Experiment gives ThO2 (urania doped, up to 90% dense, reactor irradiated, for I, 1173 to 1373 K) an activation energy of diffusion of 288 kJ/mol.
Experiment gives Ta (above 273 K, H/Ta = 0.056, for H) an activation energy of diffusion of 13.51 kJ/mol.
Experiments find that Nb (polycrystal, for Mo, 1973 to 2298 K) has an activation energy of diffusion of 350.4 kJ/mol.
Experiments find that Fe (Fm-3m, fcc (gamma), for C) has an activation energy of diffusion of 142 kJ/mol.
Experiments find that Co (fcc, for Ni) has an activation energy of diffusion of 282.2 kJ/mol.
Experiment gives MgO (for O, 1293 to 1723 K) an activation energy of diffusion of 233.6 kJ/mol.
Experiments find that TiCuH0.96 (crystalline hydride, for H) has an activation energy of diffusion of 84 kJ/mol.
Experiment gives Al (0.03 at% Be, for Be, 773 to 908 K) an activation energy of diffusion of 180.6 kJ/mol.
Experiments find that Zr0.968Nb0.032 (for Zr, 1173 to 1473 K) has an activation energy of diffusion of 107.6 kJ/mol.
Experiments find that LaNi5H7.0 (β hydride, from hydrogen motion correlation time, for H) has an activation energy of diffusion of 39 kJ/mol.
Experiments find that Ta (self-diffusion, for Ta) has an activation energy of diffusion of 413 kJ/mol.
Experiments find that Cu (for Fe, 733 to 1343 K) has an activation energy of diffusion of 218 kJ/mol.